Nb ((112) face, bcc) was studied experimentally, and its work function equals 4.5 eV.